Measured properties

[experimental] DyCoAl (P63/mmc, MgZn2 type): Curie-Weiss temperature = 36 K
[experimental] HoCu2Si2: Curie-Weiss temperature = -3 K
[experimental] NpPt (Cmcm, CrB type): Curie-Weiss temperature = -20 K
[experimental] LuMn6Sn6: Curie-Weiss temperature = 406 K
[experimental] ErBa2Cu3O7 (orthorhombic YBa2Cu3O7 type, as prepared, oxygen content 7-y): Curie-Weiss temperature = -15 K
[experimental] EuLu2S4 (Pnma, CaFe2O4 type): Curie-Weiss temperature = -4 K
[experimental] Co2HfSn (Fm-3m, L2_1): Curie-Weiss temperature = 420 K
[experimental] Tb2O1.8F0.2Bi (polycrystal, nominal 10% F on O site): Curie-Weiss temperature = -22.4 K
[experimental] HoCo2Ge2 (I4/mmm): Curie-Weiss temperature = 6 K
[experimental] GeNi2O4 (Fd-3m, cubic): Curie-Weiss temperature = -6 K
[experimental] YbCo2Zn20 (Curie-Weiss fit above 2 K): Curie-Weiss temperature = -4.3 K
[experimental] CeAg2Sn2 (Curie-Weiss fit 5-250 K, sample contains minor impurity phases): Curie-Weiss temperature = -0.6 K
[experimental] NaReF6: Curie-Weiss temperature = -100 K
[experimental] RbMnCl3 (P63/mmc, hexagonal, hexagonal BaTiO3 type, Curie-Weiss fit above 140 K): Curie-Weiss temperature = -204 K
[experimental] TmAu3 (Pmmn, polycrystal, TiCu3 type, Curie-Weiss fit 200-300 K): Curie-Weiss temperature = 26.3 K
[experimental] ErMn6Sn6: Curie-Weiss temperature = 241 K
[experimental] HoAu2 (I4/mmm): Curie-Weiss temperature = -8 K
[experimental] Sm6Mn23: Curie-Weiss temperature = 85 K
[experimental] NpRh2Sn (Pnma, polycrystal, Fe3C type): Curie-Weiss temperature = -29 K
[experimental] Co3O4 (Fd-3m, spinel): Curie-Weiss temperature = -115 K
[experimental] CeCu2Si2: Curie-Weiss temperature = -164 K
[experimental] Yb2(SO4)3 (fit 293-673 K with temperature-independent term): Curie-Weiss temperature = -95.4 K
[experimental] Dy2O3: Curie-Weiss temperature = -24 K
[experimental] Co (1500 to 1720 K): Curie-Weiss temperature = 1400 K
[experimental] NpAl2 (Fd-3m, cubic Laves phase (MgCu2 type)): Curie-Weiss temperature = 56 K
[experimental] NaFe3(HPO3)2(H2PO3)6 (Curie-Weiss fit 200-300 K): Curie-Weiss temperature = -22 K
[experimental] Pr2PdSi3: Curie-Weiss temperature = 8 K
[experimental] CoO: Curie-Weiss temperature = -330 K
[experimental] ErPd2Si2: Curie-Weiss temperature = 0 K
[experimental] Ce3S4: Curie-Weiss temperature = -46.6 K
[experimental] Gd (hexagonal, in the basal plane): Curie-Weiss temperature = 317 K
[experimental] Er (P63/mmc, hcp, paramagnetic Curie point): Curie-Weiss temperature = 40 K